Laboratory data

[experimental] Th (fcc, 293 K): heat capacity = 26 J/(mol K)
[experimental] Cu (mean over 0 to 100 °C, 273 to 373 K): heat capacity = 25 J/(mol K)
[experimental] SiO2 (amorphous, 298 K): heat capacity = 42 J/(mol K)
[experimental] Zn (powder, relative to water = 1, a few degrees above 0 C): heat capacity = 25 J/(mol K)